| formula | refractive index, lab-measured |
|---|---|
| Al2SiO5 (Pnnm, at 589 nm, andalusite, extrapolated to pure composition, middle principal value) | 1.6385 |
| Zn2AsO4OH (P-1, at 589 nm, paradamite, middle principal value) | 1.771 |
| LiSrAlF6 (P-31c, Cr3+-doped laser crystal, in the basal plane) | 1.405 |
| SiO2 (P43212, at 589 nm, low cristobalite, in the basal plane) | 1.489 |
| Na6K2Si6Al6O24(SO4)(H2O)2 (P63, at 589 nm, pitiglianoite, along c) | 1.506 |
| Mg2(CO3)(HBO3)(H2O)5 (at 589 nm, canavesite, least principal value) | 1.485 |
| Al(OH)3 (P21/c, at 589 nm, gibbsite, greatest principal value) | 1.587 |
| (NPCl2)6 (triclinic, least principal value) | 1.628 |
| BaHPO4 (Pccn, at 589 nm, least principal value) | 1.617 |
| Ca1.995Fe0.995Al1.935Si3.055O12(OH) (at 589 nm, epidote, natural, greatest principal value) | 1.788 |
| Mg3Si2O5(OH)4 (at 589 nm, chrysotile, single value listed) | 1.53 |
| Na0.4Ca0.6Al1.6Si2.4O8 (at 589 nm, labradorite, least principal value) | 1.56 |
| Ir (at 632.8 nm) | 2.53 |
| Mo (at 400 nm, 298 K) | 3.03 |
| MgO (polycrystal, at 1000 nm) | 1.72 |
| InP (at 206.6 nm) | 1.336 |
| NaAl(SO4)2(H2O)12 (at 656.3 nm, cubic (soda alum)) | 1.4365 |
| InSb | 4 |
| Mn3(OH)2(B(OH)4)(PO4) (Pnma, at 589 nm, seamanite, greatest principal value) | 1.665 |
| (CdSO4)3(H2O)8 (at 589 nm, monoclinic, 298 K) | 1.565 |
| SiO2 (amorphous, film, CVD from SiCl2H2 and N2O at 900 C, contains Cl) | 1.46 |
| NH4Cr(SO4)2(H2O)12 (at 589 nm, cubic) | 1.4842 |
| Al2O3 (at 1550 nm, sapphire, in the basal plane) | 1.736 |
| Na3Fe(SO4)3(H2O)3 (at 589 nm, ferrinatrite, along c) | 1.614 |